Reported measurements

KAlSi3O8 (C2/m, orthoclase, mean over T2 tetrahedron, for Si-O) | experimental | bond length 1.629 Å
LiH (for Li-H) | experimental | bond length 2.04 Å
MoCl3 (within Mo2 pairs, for Mo-Mo) | experimental | bond length 2.76 Å
Ti (β, bcc, for Ti-Ti, 1173 K) | experimental | bond length 2.8636 Å
NiO (for Ni-O) | experimental | bond length 2.07 Å
CuF2 (distorted rutile, four short bonds of elongated octahedron, for Cu-F) | experimental | bond length 1.93 Å
LiCN (Pnma, orthorhombic, for C-N) | experimental | bond length 1.15 Å
SrBe3O4 (average in BeO4 groups, for Be-O) | experimental | bond length 1.64 Å
Am (to 6 neighbours in adjacent layers, for Am-Am, 298 K) | experimental | bond length 3.451 Å
Th2MnN3 (Immm, U2CrN3 type, for Th-N) | experimental | bond length 2.56 Å
Ho2Si2O7 (RE Di B, mean over 8-coordinated Ho site, third site, for Ho-O) | experimental | bond length 2.47 Å
Co(NH3)6ZnCl4Cl (Pnma, to Cl(3) site, shortest, for Zn-Cl) | experimental | bond length 2.223 Å
Cu1.8Mo6S8 (P-1, triclinic, mean intracluster distance, for Mo-Mo, 250 K) | experimental | bond length 2.73 Å
Na4Li5(BO3)3 (C2/c, for B-O) | experimental | bond length 1.37 Å
Ga4GeO8 (C2/m, α, mean in GaO4 tetrahedron, for Ga-O) | experimental | bond length 1.83 Å
Ce2(SO4)3(H2O)9 (P63/m, hexagonal, Ce(2) site, to water oxygen, for Ce-O) | experimental | bond length 2.507 Å